Measured properties

formula, source, bond length [Å]
"ScVO4 (I41/amd, zircon type, shorter of two sets of four M-O distances, for Sc-O)", experimental, 2.1